As measured, Tl is found to have a shear modulus of 2.75 GPa. As measured, Zr0.83Ce0.17O2 (P42/nmc, ceramic, tetragonal) is found to have a shear modulus of 73.16 GPa. Si3N4 (ceramic, β, isotropic polycrystal) was studied experimentally, and its shear modulus equals 125 GPa. Ni82P18 (amorphous, 391 K) was studied experimentally, and its shear modulus equals 39.2 GPa.